Br2 (solid) was studied experimentally, and its heat of fusion equals 10 kJ/mol.

As measured, B (rhombic) is found to have a heat of fusion of 50 kJ/mol.

As measured, Cd is found to have a heat of fusion of 6.2 kJ/mol.

MgBr2 was studied experimentally, and its heat of fusion equals 39 kJ/mol.

Mg was studied experimentally, and its heat of fusion equals 8.5 kJ/mol.

Dy (β) was studied experimentally, and its heat of fusion equals 11 kJ/mol.

SrBr2 was studied experimentally, and its heat of fusion equals 10 kJ/mol.

As measured, CO (P63/mmc, β, hexagonal) is found to have a heat of fusion of 0.84 kJ/mol.

Li2ZrCl6 was studied experimentally, and its heat of fusion equals 39 kJ/mol.

As measured, K2CO3 (powder) is found to have a heat of fusion of 28 kJ/mol.

As measured, Rb (Im-3m, A2 (bcc)) is found to have a heat of fusion of 2.2 kJ/mol.

As measured, NaFeO2 (γ, 1620 K) is found to have a heat of fusion of 49 kJ/mol.